Values from experiment

- SiO2 (trigonal, Reuss value derived from single-crystal elastic constants, 293 K): bulk modulus (measured) 37.4 GPa